Experiment gives SiO2 (at 434.1 nm, quartz, 293 K) a refractive index of 1.554. Experiment gives Al (at 450 nm) a refractive index of 0.49. Experiment gives WO3 a refractive index of 2.3. Experiments find that Cs2Al2Si4O12(H2O) (at 589 nm, pollucite) has a refractive index of 1.525. Experiments find that Mn2SiO4 (at 589 nm, tephroite, middle principal value) has a refractive index of 1.81. Experiment gives ZnO (at 589 nm, along c, 298 K) a refractive index of 2.024. Experiment gives Al3(OH)3(PO4)2(H2O)5 (at 589 nm, wavellite, middle principal value) a refractive index of 1.534. Experiment gives Yb2O3 (film, at 630 nm, substrate at 30 C) a refractive index of 1.75. Experiments find that CaSO4(H2O)2 (gypsum, mean of principal indices) has a refractive index of 1.52. Experiments find that GaP (optical region) has a refractive index of 3.2. Experiment gives NaBSi3O8 (at 589 nm, reedmergnerite, greatest principal value) a refractive index of 1.573. Experiments find that NaCl (at about 1-5 um) has a refractive index of 1.54. Experiments find that K2Mn2(SO4)3 (at 589 nm, manganolangbeinite) has a refractive index of 1.572. Experiment gives Be (at 12000 nm, 298 K) a refractive index of 11.3. Experiments find that BaTiO3 (at 589 nm, above Curie point, constant up to 160 C, 433 K) has a refractive index of 2.398. Experiment gives Pb3O4 (P42/mbc, at 671 nm, minium) a refractive index of 2.42. Experiments find that Y2O2S has a refractive index of 2.16. Experiments find that LiInS2 (at 1600 nm, along c) has a refractive index of 2.1538. Experiment gives SnO2 (P42/mnm, at 350 nm, rutile, along c) a refractive index of 2.17. Experiment gives FeSO4OH(H2O)5 (at 589 nm, fibroferrite, in the basal plane) a refractive index of 1.532. Experiments find that MgSO4 (at 589 nm, rhombic) has a refractive index of 1.56. Experiments find that HfO2 (at 589 nm, least principal value) has a refractive index of 1.98. Experiments find that RbF (at 589 nm) has a refractive index of 1.398. Experiment gives As2S3 (amorphous, at 640 nm, 298 K) a refractive index of 2.6004. Experiments find that NaAlCO3(OH)2 (at 589 nm, greatest principal value) has a refractive index of 1.589. Experiment gives Sn (at 590 nm, probably evaporated film) a refractive index of 1.48. Experiments find that BeAl2O4 (Pnma, at 589 nm, chrysoberyl, least principal value) has a refractive index of 1.746. Experiment gives NH4Cl (at 589 nm, solid) a refractive index of 1.6422. Experiments find that Mg2SiO4 (Imma, at 589 nm, beta (modified spinel), greatest principal value) has a refractive index of 1.704. Experiment gives ZnO (powder, rounded single value) a refractive index of 2. Experiments find that BaTiO3 (at 514 nm, in the basal plane) has a refractive index of 2.44. Experiment gives LaF3 (at 435.83 nm, in the basal plane) a refractive index of 1.6166.